Laboratory data

composition	heat of adsorption (experimental) [kcal/mol]
Cu ((100) face, initial, zero coverage, for CO)	13.5
W ((013) face, for H2)	33
TiO2 (P42/mnm, rutile, isosteric heat, extrapolated to zero coverage, for Ar)	3.5
Ru ((001) face, initial heat, for (CH3)2CO)	16
C (powder, graphite, graphitized carbon black (Sterling MT), low coverage, for benzene, 370 K)	9.8
CoCl2 (zero surface coverage, for 1-hexene, 323 to 353 K)	8.34
W (initial heat, zero coverage, for Cs)	64
Cu ((311) face, initial value, varies with coverage, for H2, 251 to 297 K)	9.3
W (for Rb)	60
W ((100) face, desorption energy, beta state, atomic adsorption, for N2, 300 K)	75
C (powder, graphite, graphitized carbon black (Sterling MT), for n-C5H12)	8.9
W ((100) face, desorption energy as Cl atoms, coverage-independent, for Cl)	82
Mo (film, zero coverage, evaporated film, for H2)	40
C (powder, graphite, graphitized carbon black, isosteric heat, for trans-oct-2-ene)	12.7
CsCl (powder, chemisorption, small samples of about 0.1 mg, possible complex formation, for SbCl3)	31.2
Ta (physisorption, approximate value, for Xe)	5.3
Cr2O3 (initial heat, reduced surface, for H2, 90 K)	5.1
Cu2O (initial heat, fast chemisorption, for SO2)	37
Pt (integral heat, almost independent of coverage, for CO)	44
Pt ((111) face, for H2)	17.5
Pd ((111) face, fcc, for O)	87
Re ((001) face, low coverage, molecular adsorption, for CO)	29
C (powder, graphite, graphitized carbon black, isosteric heat, for trans-1,3-pentadiene)	9.1
Ir (dilute layer, chemisorption, for H2)	26
MnCl2 (zero surface coverage, for 1-pentene, 343 to 368 K)	11
TiO2 (I41/amd, anatase, isosteric, at zero coverage, for N2, 78 K)	4.4
Pt (zero-coverage limit, film or filament, for CO, 298 K)	44
Ag ((110) face, bond energy relative to gaseous O atom, for O)	76
Pt (Fm-3m, (111) face, fcc, for N)	127
Ni ((111) face, atomic adsorption, per adatom relative to free atom, for C)	171
W (desorption energy, for Cs)	64.4
Ni ((111) face, β1, β2 states, for H2, 298 K)	23